Values from experiment

- PbO (298 K): standard entropy (lab-measured) 66 J/(mol K)
- MgCl2(H2O)2 (298 K): standard entropy (lab-measured) 180 J/(mol K)
- NaO2 (298 K): standard entropy (lab-measured) 116 J/(mol K)
- CdSb (orthorhombic, 298 K): standard entropy (lab-measured) 93 J/(mol K)
- Zn2SiO4 (298 K): standard entropy (lab-measured) 132 J/(mol K)
- CaSO4(H2O)2 (selenite (gypsum), 298 K): standard entropy (lab-measured) 194 J/(mol K)
- CdSnAs2: standard entropy (lab-measured) 173 J/(mol K)
- TaCl4 (298 K): standard entropy (lab-measured) 193 J/(mol K)
- BeSO4 (α, 298.15 K): standard entropy (lab-measured) 78 J/(mol K)
- Be(OH)2 (α, 298 K): standard entropy (lab-measured) 52 J/(mol K)
- Al(NO3)3(H2O)6: standard entropy (lab-measured) 468 J/(mol K)
- PbI2 (298 K): standard entropy (lab-measured) 175 J/(mol K)
- InS (orthorhombic, 298 K): standard entropy (lab-measured) 71 J/(mol K)
- Rb2SeO4 (orthorhombic, 298 K): standard entropy (lab-measured) 200 J/(mol K)
- Zn(NO3)2(H2O)6 (298 K): standard entropy (lab-measured) 457 J/(mol K)
- Pt: standard entropy (lab-measured) 42 J/(mol K)
- CaCl2 (298.15 K): standard entropy (lab-measured) 113 J/(mol K)
- Fe2O3 (298 K): standard entropy (lab-measured) 87 J/(mol K)
- Li (Im-3m, bcc, 298.15 K): standard entropy (lab-measured) 29 J/(mol K)
- SiO2 (amorphous, 298.15 K): standard entropy (lab-measured) 47 J/(mol K)
- Fe2O3 (α, hematite, 298 K): standard entropy (lab-measured) 90 J/(mol K)
- Na2Si2O5 (298 K): standard entropy (lab-measured) 165 J/(mol K)
- Al2O3(H2O) (Pnma, diaspore, 298 K): standard entropy (lab-measured) 71 J/(mol K)
- V2O4 (alpha, 298 K): standard entropy (lab-measured) 102 J/(mol K)